formula & method & Vickers hardness [kgf/mm²] \\
\hline
Si (43 g load, grains in multiphase alloy) & experiment & 950 \\
Mg (polycrystal, 99.9% purity, melt deposited and hot extruded) & experiment & 40 \\
Cd & experiment & 20 \\
V (annealed) & experiment & 55 \\
RbCl (doped with 0.40 mol% Sr2+) & experiment & 17.82 \\
Al2O3 (typical value) & experiment & 2500 \\
CuS (covellite, natural mineral, mean) & experiment & 72 \\
Ir (polycrystal, 99.9% wire and rod, annealed 1200 °C 30 min) & experiment & 350 \\
WC (P-6m2, (0001) face, α-WC, 84 g load) & experiment & 1970 \\
TaC (microhardness) & experiment & 1700 \\
Sc (P63/mmc, (0001) face, α, close-packed hexagonal) & experiment & 132 \\
La (α, as cast, 298 K) & experiment & 37 \\
Ta0.995W0.005 (polycrystal, HV1, wire annealed 1140 °C 35 min) & experiment & 161 \\
Gd (polycrystal, approximate, evaluated value, 298 K) & experiment & 55 \\
Al2O3 (sapphire, HV10, 298 K) & experiment & 1800 \\
SiC (ceramic, hot-pressed with additives) & experiment & 2500 \\